Laboratory data

## Al (400 K)
Measured results
resistivity: 3.64 μΩ cm

## Nb (298 K)
Measured results
resistivity: 15.7 μΩ cm

## Lu (polycrystal, residual resistivity subtracted, 150 K)
Measured results
resistivity: 26 μΩ cm

## Eu (298 K)
Measured results
resistivity: 90.9 μΩ cm